compound	elastic constant C11 (experimental) [GPa]
Fe3Si (Fm-3m, DO3)	234.09